Ag2O (298.15 K) | experimental | standard entropy 122 J/(mol K)